Measured properties

## Si (neutral-defect term of the doping-dependent diffusivity, for Sb)
Measured results
diffusion prefactor D0: 0.214 cm²/s

## Al (Fm-3m, fcc, bulk self-diffusion, for Al)
Measured results
diffusion prefactor D0: 1.7 cm²/s